Values from experiment

Experiments find that NaNO2 (ferroelectric to incommensurate phase transition; paraelectric only above 164 C) has a ferroelectric Curie temperature of 162 °C.

Experiments find that KNbO3 (orthorhombic) has a ferroelectric Curie temperature of 420 °C.

Experiment gives BaTiO3 (cubic to tetragonal, first order) a ferroelectric Curie temperature of 130 °C.

Experiments find that Pb5Ge3O11 has a ferroelectric Curie temperature of 174 °C.

Experiment gives (NH4)2Cd2(SO4)3 (langbeinite) a ferroelectric Curie temperature of -178 °C.

Experiments find that Bi4Ti2.95(Mn0.3333Nb0.6667)0.05O12 (ceramic) has a ferroelectric Curie temperature of 659 °C.

Experiments find that PbNb2O6 (ceramic, orthorhombic, sintered at 1270 C for 4.5 h) has a ferroelectric Curie temperature of 517 °C.

Experiments find that PbTi0.07Zr0.93O3 (approximate) has a ferroelectric Curie temperature of 240 °C.

Experiment gives BaTiO3 (perovskite, cubic to tetragonal ferroelectric transition) a ferroelectric Curie temperature of 120 °C.

Experiments find that PbTiO3 (perovskite, cubic to tetragonal transition) has a ferroelectric Curie temperature of 490 °C.

Experiments find that Ba0.95Bi0.025K0.025TiO3 (ceramic, doped with 0.1 wt% Mn) has a ferroelectric Curie temperature of 168 °C.

Experiment gives NaNbO3 (antiferroelectric to monoclinic ferroelectric phase, on cooling) a ferroelectric Curie temperature of -200 °C.

Experiment gives K11.1Na14.3Ba74.6Nb174.6O523.8 (tungsten bronze) a ferroelectric Curie temperature of 469 °C.

Experiments find that Bi2SrTa2O9 (Cmc21, powder, Aurivillius n = 2, A2_1am, transition to Amam) has a ferroelectric Curie temperature of 300 °C.

Experiments find that BaTiO3 (tetragonal to cubic perovskite) has a ferroelectric Curie temperature of 120 °C.

Experiments find that Pb2ScTaO6 (perovskite, diffuse transition, permittivity maximum) has a ferroelectric Curie temperature of 14 °C.

Experiment gives Ba0.8Bi0.1Na0.1TiO3 (ceramic) a ferroelectric Curie temperature of 146 °C.

Experiments find that BiFeO3 (approximate) has a ferroelectric Curie temperature of 830 °C.

Experiment gives Ba0.67Sr0.33TiO3 (under 6 kV/cm dc bias) a ferroelectric Curie temperature of 24 °C.

Experiments find that Pb3MgNb2O9 (approximate; field-induced ferroelectric phase to paraelectric at zero field; relaxor) has a ferroelectric Curie temperature of -60 °C.

Experiment gives Ba2.7Sr2.3Nb10O30 (tungsten bronze type) a ferroelectric Curie temperature of 132 °C.

Experiment gives Bi0.7Ba0.3Fe0.7Ti0.3O3 (ceramic, coarse-grained) a ferroelectric Curie temperature of 503 °C.

Experiment gives Na0.52K0.4375Li0.0425Nb0.9175Sb0.04Ta0.0425O3 (ceramic) a ferroelectric Curie temperature of 337 °C.

Experiments find that LiFe0.5Ta0.5O2F has a ferroelectric Curie temperature of 580 °C.